Values from experiment

## GaP (F-43m, zincblende, 0 K)
Lab-measured results
smallest direct gap: 2.88 eV

## AlAs (cubic, at the Γ point, 4.2 K)
Lab-measured results
smallest direct gap: 3.0 eV

## Mn2V2O7 (film, optical direct transition)
Lab-measured results
smallest direct gap: 1.75 eV

## CaF2 (Fm-3m, fluorite, Γ15-Γ1 interband transition, above exciton peak, reflection spectra)
Lab-measured results
smallest direct gap: 11.7 eV

## ZnIn2Te4 (unpolarized reflection, 85 K)
Lab-measured results
smallest direct gap: 1.9 eV

## GaS (approximate one-photon absorption edge, 298 K)
Lab-measured results
smallest direct gap: 2.8 eV

## Si
Lab-measured results
smallest direct gap: 3.48 eV

## AlSb (Gamma-point gap)
Lab-measured results
smallest direct gap: 2.2 eV